Reported measurements

Experiments find that W (fiber) has a melting point of 3395 °C.

Experiments find that MgF2 (sellaite) has a melting point of 1261 °C.

Experiment gives GeCl4 (α) a melting point of -49.5 °C.

Experiment gives KNO3 a melting point of 343 °C.

Experiments find that Sr(OH)2(H2O)8 has a melting point of 89 °C.

Experiment gives K3ErF6 (congruent) a melting point of 1012 °C.

Experiment gives Na2S2O3(H2O)5 (melts with decomposition) a melting point of 48 °C.

Experiment gives CrSi a melting point of 1475 °C.